Experimental results

Task: give the experimental result for MgO (300 K).
Answer: pressure derivative of the bulk modulus 4.15

Task: give the experimental result for NaCl (isothermal).
Answer: pressure derivative of the bulk modulus 4.92

Task: give the experimental result for Be.
Answer: pressure derivative of the bulk modulus 3.5

Task: give the experimental result for SnS2.
Answer: pressure derivative of the bulk modulus 10.7

Q: What pressure derivative of the bulk modulus has been measured for CsF?
A: 5.5.

Task: give the experimental result for LaS.
Answer: pressure derivative of the bulk modulus 6.5

Task: give the experimental result for CaTe.
Answer: pressure derivative of the bulk modulus 4.3

Q: What pressure derivative of the bulk modulus has been measured for Am (P63/mmc, dhcp)?
A: 6.1.